composition, source, monoclinic angle β [°]
Tl2Mo7O22, experimental, 125.2